Laboratory data

Researchers measured Fe3Se4 (monoclinic, NiAs type with ordered vacancies) and found that its monoclinic angle β is 92 °. When Re3P4 (monoclinic) is measured, the monoclinic angle β is 114 °.